Experimental results

Task: give the experimental result for Ga2O.
Answer: density 4.8 g/cm³

Q: What density has been measured for Ni3Al?
A: 7.45 g/cm³.

Task: give the experimental result for Ti3AlCN (312 MAX phase).
Answer: density 4.5 g/cm³

Task: give the experimental result for CaAl2Si2O8 (anorthite).
Answer: density 2.73 g/cm³

Q: What density has been measured for Cs4Al4Si9O26(H2O) (pollucite)?
A: 2.9 g/cm³.

Q: What density has been measured for Cr(NH3)4F2I(H2O) (P21/m, trans isomer)?
A: 2.2 g/cm³.

Q: What density has been measured for Nd2Mn3(NO3)12(H2O)24?
A: 2.114 g/cm³.

Task: give the experimental result for C60 (fcc fullerite, polymerized, quenched from 9.5 GPa, 700 K).
Answer: density 2.25 g/cm³

Q: What density has been measured for Dy2SiO4Se (orthorhombic, calculated from lattice parameters)?
A: 7.25 g/cm³.

Task: give the experimental result for ThAs2O7 (Pa-3, α, cubic).
Answer: density 4.41 g/cm³

Q: What density has been measured for Be2SiO4 (R-3, phenakite, calculated from cell)?
A: 2.96 g/cm³.

Task: give the experimental result for GaS (hexagonal).
Answer: density 3.86 g/cm³

Q: What density has been measured for Pr2O2S (hexagonal)?
A: 6.16 g/cm³.

Task: give the experimental result for Cr3S4 (C2/m, brezinaite, calculated from X-ray cell).
Answer: density 4.12 g/cm³

Task: give the experimental result for MgCl2 (chloromagnesite).
Answer: density 2.333 g/cm³

Q: What density has been measured for Ba2SiO4 (Pnma, Eu2+-activated phosphor)?
A: 5.48 g/cm³.